Values from experiment

## Li2SO4(H2O) (monoclinic, 298 K)
Experimental results
elastic constant C23: 3.7 GPa

## Mg1.84Fe0.15SiO4 (olivine)
Experimental results
elastic constant C23: 72 GPa

## SiO2 (coesite, 298 K)
Experimental results
elastic constant C23: 36 GPa

## U (α, adiabatic, 298 K)
Experimental results
elastic constant C23: 108 GPa

## Ca0.591Na0.409Mg0.591Al0.409Si2O6 (omphacite, hydrous, about 710 ppm water)
Experimental results
elastic constant C23: 66 GPa

## YBa2Cu3O7 (oxygen content 7-x)
Experimental results
elastic constant C23: 95 GPa

## U (alpha, 293 K)
Experimental results
elastic constant C23: 108 GPa

## SnF2 (monoclinic, Cartesian axes 1 along a, 2 along b, 293 K)
Experimental results
elastic constant C23: 15 GPa